Reported measurements

Task: give the experimental result for BaV2O6 (ceramic, orthorhombic, microwave frequency, sintered at 550 °C).
Answer: static permittivity 11.2

Q: What static permittivity has been measured for NaClO3 (cubic, unclamped)?
A: 5.85.